As measured, CaCO3 (vaterite) is found to have a density of 2.64 g/cm³.
As measured, S (monoclinic) is found to have a density of 1.99 g/cm³.
As measured, Ni9As3O16 (aerugite, calculated from unit cell) is found to have a density of 5.95 g/cm³.
As measured, PuSi2 (I41/amd, α, ThSi2 type) is found to have a density of 9.12 g/cm³.
As measured, Ge3N4 (R-3, rhombohedral) is found to have a density of 5.29 g/cm³.
As measured, Ba2Ni2Fe12O22 (Y-type hexaferrite, X-ray density) is found to have a density of 5.4 g/cm³.
PbAl3(PO4)(SO4)(OH)6 (hinsdalite, rhombohedral) was studied experimentally, and its density equals 4.06 g/cm³.
ThO2 was studied experimentally, and its density equals 10.01 g/cm³.
As measured, GdF3 is found to have a density of 7.047 g/cm³.
K3Co(CN)6 (monoclinic, 298 K) was studied experimentally, and its density equals 1.878 g/cm³.
Ge(SeO3)2 (β, cubic, X-ray density from lattice parameters) was studied experimentally, and its density equals 4.64 g/cm³.
Ag3I(NO3)2 (P212121, directly measured density, not X-ray) was studied experimentally, and its density equals 5.04 g/cm³.
As measured, V (specific gravity relative to water, 293 K) is found to have a density of 5.96 g/cm³.
As measured, NaIO3 (Pnma, orthorhombic) is found to have a density of 4.277 g/cm³.
PdTe2 (merenskyite) was studied experimentally, and its density equals 8.29 g/cm³.
As measured, SbOCl (P21/c, directly measured density) is found to have a density of 4.31 g/cm³.
As measured, Pb5(VO4)3Cl (vanadinite, specific gravity of mineral) is found to have a density of 6.88 g/cm³.
Na1.67Mn0.61Ti1.37F7 (face-centred cubic, pyrochlore-like) was studied experimentally, and its density equals 2.98 g/cm³.
As measured, Na0.5Pb1.75GeSe4 (cubic, calculated from X-ray cell, 173 K) is found to have a density of 6.427 g/cm³.
FeAsSe (P21/c, arsenopyrite type, 298 K) was studied experimentally, and its density equals 7.24 g/cm³.
Cu2SiS3 (tetragonal, X-ray density) was studied experimentally, and its density equals 3.89 g/cm³.
NaHSi2O5(H2O) (Fdd2, grumantite, from X-ray cell) was studied experimentally, and its density equals 2.264 g/cm³.
ZrSi0.5As0.7Te0.8 (tetragonal) was studied experimentally, and its density equals 7.151 g/cm³.
Mn3O4 (I41/amd, hausmannite, from specific gravity of mineral) was studied experimentally, and its density equals 4.9 g/cm³.
Ca2SiO4 (γ, 298 K) was studied experimentally, and its density equals 2.965 g/cm³.
As measured, PbS (galena, from specific gravity) is found to have a density of 7.58 g/cm³.
TlTe (I4/mcm, tetragonal) was studied experimentally, and its density equals 8.42 g/cm³.
TaB2 (ceramic, listed as bulk density) was studied experimentally, and its density equals 12.4 g/cm³.
Sr8Ga16Si30 (Pm-3n, type-I clathrate) was studied experimentally, and its density equals 3.86 g/cm³.
As measured, V2N (hexagonal, theoretical density) is found to have a density of 5.99 g/cm³.
As measured, Fe2O3 (hematite, mineral, listed as specific gravity) is found to have a density of 5.3 g/cm³.
As measured, H2S (78 K) is found to have a density of 1.217 g/cm³.